Laboratory data

According to lab measurements, Co13V3Si5 (Pm-3m, CsCl type) has a unit cell of a = 2.807 Å.